Zn (hcp, 273 to 373 K) was studied experimentally, and its linear thermal expansion coefficient equals 29 10⁻⁶/K. CuCl (cubic) was studied experimentally, and its linear thermal expansion coefficient equals 14.6 10⁻⁶/K.